{"formula": "GaN (P63mc, wurtzite, donor, activation energy, approximate, for Si)", "source": "measured", "defect level below the conduction band [meV]": 20}
{"formula": "SiC (film, 3C (cubic), donor, isolated substitutional nitrogen, CVD film, for N)", "source": "measured", "defect level below the conduction band [meV]": 54}